composition	Young's modulus (lab-measured) [GPa]
Gd (α (hcp), 300 K)	54.8
Ca55Mg25Cu20 (amorphous)	27.98
PbNb2O6 (ceramic, poled ceramic, 298 K)	62
Zr0.8Y0.4O2.2 (cubic, static modulus, along [101], 298 K)	185
In (in tension)	10.8
C (monolayer, graphene, free-standing, defect-free, in the basal plane)	1000
Au (Fm-3m, fcc, 293 K)	77.9
Nb (polycrystal, compact niobium, 1470 K)	103
LiF	90
Cu (polycrystal, cold-rolled and recrystallised textured sheet, along rolling direction)	68.6
SiC (whisker, representative value)	483
Sb	75.8
Mg (hcp)	45.08
Mo (bcc)	324.9
SiO2 (polycrystal, density 2630 kg/m3)	90
Au (Fm-3m, fcc)	78